As measured, Si is found to have a heat of fusion of 11 kcal/mol. NH3 (solid, triple point) was studied experimentally, and its heat of fusion equals 1.351 kcal/mol. As measured, Ge (pure germanium) is found to have a heat of fusion of 8.1 kcal/mol. As measured, SO3 (ice-like) is found to have a heat of fusion of 1.8 kcal/mol. As measured, Sb2S3 is found to have a heat of fusion of 11.45 kcal/mol. LiOH was studied experimentally, and its heat of fusion equals 4.991 kcal/mol. As measured, LiCl is found to have a heat of fusion of 4.7 kcal/mol. As measured, AgNO3 (I) is found to have a heat of fusion of 2.76 kcal/mol. Sm was studied experimentally, and its heat of fusion equals 2.061 kcal/mol. As measured, HF (solid) is found to have a heat of fusion of 1.1 kcal/mol. As measured, PH3 (I) is found to have a heat of fusion of 0.27 kcal/mol. As measured, Ni (A1) is found to have a heat of fusion of 4.3 kcal/mol.